## HgGa2Te4 (defect chalcopyrite or defect stannite, 298 K)
Lab-measured results
unit cell: a = 6 Å, c = 12 Å

## InAsO4(H2O)2 (yanomamite)
Lab-measured results
unit cell: a = 10.446 Å, b = 9.086 Å, c = 10.345 Å

## YbMn4Al8 (I4/mmm, CeMn4Al8 type)
Lab-measured results
unit cell: a = 8.819 Å, c = 5.084 Å

## HgPdF6 (powder)
Lab-measured results
unit cell: a = 5 Å, c = 14.2 Å